Values from experiment

[lab-measured] Fe80P13C7 (amorphous): magnetic order = ferromagnetic
[lab-measured] Pb2CoNbO6 (perovskite): magnetic order = antiferromagnetic
[lab-measured] LiMnFeF6 (powder, β, 4.2 K): magnetic order = ferrimagnetic
[lab-measured] FeCl2 (R-3m, CdCl2 type, zero field; metamagnetic): magnetic order = antiferromagnetic